Reported measurements

Al2Si2O5(OH)4 (dickite, 298 K) | experimental | formation enthalpy -984 kcal/mol
ClF2PF6 (298 K) | experimental | formation enthalpy -437 kcal/mol
TaB2 | experimental | formation enthalpy -50 kcal/mol
Ga2O3 (298 K) | experimental | formation enthalpy -261 kcal/mol
AuCl3(H2O)2 (298 K) | experimental | formation enthalpy -168 kcal/mol
NiO (NaCl type, 298 K) | experimental | formation enthalpy -58 kcal/mol
Sb2O5 (298 K) | experimental | formation enthalpy -232 kcal/mol
NaH (298 K) | experimental | formation enthalpy -14 kcal/mol
MgBr2(H2O)6 (298 K) | experimental | formation enthalpy -575 kcal/mol
Ni(OH)2 (P-3m1, C6 type, 298 K) | experimental | formation enthalpy -129 kcal/mol
Fe(OH)3 (precipitated solid, 291 K) | experimental | formation enthalpy -197 kcal/mol
CaSO4 (β-soluble form, 298 K) | experimental | formation enthalpy -340 kcal/mol